In the laboratory, La shows a pressure derivative of the bulk modulus of 3.9.
In the laboratory, Na (298 K) shows a pressure derivative of the bulk modulus of 4.
In the laboratory, NaCl (Fm-3m, B1) shows a pressure derivative of the bulk modulus of 4.8.
According to lab measurements, CaO (Fm-3m, lime, isothermal) has a pressure derivative of the bulk modulus of 3.9.
In the laboratory, Re (Rydberg-Vinet fit, updated ruby pressure scale, 300 K) shows a pressure derivative of the bulk modulus of 4.6.
According to lab measurements, UO2 has a pressure derivative of the bulk modulus of 4.5.
In the laboratory, NaF (Fm-3m, rocksalt, adiabatic) shows a pressure derivative of the bulk modulus of 5.2.
In the laboratory, Mg2SiO4 (forsterite (olivine), adiabatic modulus, isothermal derivative) shows a pressure derivative of the bulk modulus of 4.2.
In the laboratory, Fe2O3 (R-3c, corundum) shows a pressure derivative of the bulk modulus of 4.5.
According to lab measurements, Fe3C (cementite, ferromagnetic state, equation of state fit, 300 K) has a pressure derivative of the bulk modulus of 4.8.
In the laboratory, MgF2 (PbCl2 type) shows a pressure derivative of the bulk modulus of 7.
In the laboratory, HgTe (2+2-coordinate, high-pressure phase) shows a pressure derivative of the bulk modulus of 7.3.
According to lab measurements, CdSnO3 has a pressure derivative of the bulk modulus of 5.1.
In the laboratory, ThAs shows a pressure derivative of the bulk modulus of 3.4.
In the laboratory, CsCl (Pm-3m, CsCl structure, Murnaghan fit to 45 kbar) shows a pressure derivative of the bulk modulus of 5.1.
According to lab measurements, InP (6-coordinate, high-pressure phase) has a pressure derivative of the bulk modulus of 1.6.
In the laboratory, (Mg0.91Fe0.09)2SiO4 (ringwoodite, isothermal, converted from adiabatic, 298 K) shows a pressure derivative of the bulk modulus of 4.1.
According to lab measurements, Ba has a pressure derivative of the bulk modulus of 2.6.
In the laboratory, BeS shows a pressure derivative of the bulk modulus of 3.5.
In the laboratory, BaO (8-coordinate, high-pressure phase) shows a pressure derivative of the bulk modulus of 6.
In the laboratory, CaCO3 (R-3c, calcite, adiabatic modulus, Hill average of single-crystal stiffnesses, 298 K) shows a pressure derivative of the bulk modulus of 5.4.
In the laboratory, CaO (Fm-3m, polycrystal, lime, adiabatic modulus, 98% dense, 298 K) shows a pressure derivative of the bulk modulus of 5.2.
In the laboratory, CsBr shows a pressure derivative of the bulk modulus of 5.3.
In the laboratory, Ni (isothermal) shows a pressure derivative of the bulk modulus of 5.2.
According to lab measurements, FeO has a pressure derivative of the bulk modulus of 4.
In the laboratory, NaNO3 shows a pressure derivative of the bulk modulus of 5.9.
According to lab measurements, FeO (cubic, adiabatic, linear fit below 4.7 GPa) has a pressure derivative of the bulk modulus of 6.1.
In the laboratory, Mg shows a pressure derivative of the bulk modulus of 4.
In the laboratory, Mo shows a pressure derivative of the bulk modulus of 4.2.
In the laboratory, Mg2SiO4 (Pnma, polycrystal, α, olivine, adiabatic, data to 12.5 GPa) shows a pressure derivative of the bulk modulus of 4.4.
According to lab measurements, KMgF3 (Pm-3m, cubic perovskite, adiabatic modulus, isothermal pressure derivative, 298 K) has a pressure derivative of the bulk modulus of 5.
In the laboratory, MgO (adiabatic modulus) shows a pressure derivative of the bulk modulus of 4.5.